formula	unit cell (measured)
NbF4 (I4/mmm, SnF4 type)	a = 4.083 Å
FeNbO4 (powder, wolframite)	b = 5.619 Å
Cs2LiCeCl6 (Fm-3m, elpasolite (cubic K2NaAlF6 type))	a = 10.675 Å
Ca10(PO4)6(OH)2 (hydroxyapatite)	c = 6.875 Å
S (β (monoclinic), phase stable above 95.5 C)	a = 11.02 Å, b = 10.96 Å, c = 10.9 Å
LiC12 (P6/mmm)	a = 4.288 Å, c = 7.066 Å
TiFeH1.9 (monoclinic)	a = 4.704 Å, b = 2.83 Å, c = 4.704 Å
Li3As (P63/mmc, DO18)	a = 4.4 Å, c = 7.83 Å